Values from experiment

- Cs2SO4: melting point (measured) 1277 K
- LiCl: melting point (measured) 887.2 K
- MoOCl4: melting point (measured) 374.15 K
- TiBr4: melting point (measured) 312.2 K
- B2O3 (approximate value): melting point (measured) 725 K
- AgCl: melting point (measured) 729 K
- Rb2Th(MoO4)3: melting point (measured) 1018 K
- Pr: melting point (measured) 1204 K